PbS (1.7e+18 carriers per cm³, p-type, carriers at 300 K, 80 K) | experimental | thermal conductivity 8 W/(m K)
Li (311 K) | experimental | thermal conductivity 79.6 W/(m K)
Al (99% pure, 373 K) | experimental | thermal conductivity 218 W/(m K)
Hg (solid, 229 K) | experimental | thermal conductivity 27.6 W/(m K)
Cu (pure, 293 K) | experimental | thermal conductivity 386 W/(m K)
TiO1.04 (1073 K) | experimental | thermal conductivity 8.4 W/(m K)
SiO2 (amorphous, fused quartz, 314 K) | experimental | thermal conductivity 1.18 W/(m K)
Zr | experimental | thermal conductivity 22.6 W/(m K)